Experimental results

formula	reflectance (measured) [%]
Zn (P63/mmc, at 500 nm, hcp)	74.7
Pb3Sb8S15 (C2/c, at 400 nm, fülöppite, R2, higher polarised reflectance)	42.6
ZnS (sphalerite, white-light average, not a single wavelength)	19
As (at 590 nm, ordinary ray, read from dispersion curve, natural mineral, in the basal plane)	45
NiS (at 640 nm, millerite, R1 of anisotropic pair R1-R2, polarised)	59.5
NiS (at 600 nm, millerite, maximum)	58
V (at 124 nm)	13.3
HgTe (F-43m, at 400 nm, coloradoite)	36.4
W (at 2000 nm)	90
Nb (at 600 nm, polished, rms roughness 0.19 um, 298 K)	51.9
Au (at 640 nm, native gold)	88.1
NiSb (P63/mmc, at 600 nm, breithauptite, natural mineral, polished section, unpolarised, mean over grains)	51.9
Pt (at 625 nm, native platinum mineral, mean of measurements)	67
AgAsS2 (C2/c, at 640 nm, smithite, R2, higher polarised reflectance)	32.9
Ag5SbS4 (stephanite, green light, mean over orientations)	29
ZnCO3 (at 22000 nm, smithsonite, natural crystal, along c)	2.2